{"formula": "Mg1.8Fe0.2SiO4 (olivine, at constant oxygen fugacity, for Ni, along c)", "source": "experimental", "activation energy of diffusion [eV]": 2.2387}
{"formula": "Si (for In, 1373 to 1623 K)", "source": "experimental", "activation energy of diffusion [eV]": 3.9}
{"formula": "Ge (for In, 973 to 1128 K)", "source": "experimental", "activation energy of diffusion [eV]": 3.02}
{"formula": "Pb (for Pb)", "source": "experimental", "activation energy of diffusion [eV]": 1.0624}
{"formula": "Al (bulk lattice diffusion, for Al)", "source": "experimental", "activation energy of diffusion [eV]": 1.4}
{"formula": "NaCl (anion diffusion via vacancy pairs only, from fit to tracer diffusion data, for Cl)", "source": "experimental", "activation energy of diffusion [eV]": 2.63}
{"formula": "TiN (for Cu)", "source": "experimental", "activation energy of diffusion [eV]": 4.3}
{"formula": "Ta (Im-3m, bcc, for N)", "source": "experimental", "activation energy of diffusion [eV]": 1.6409}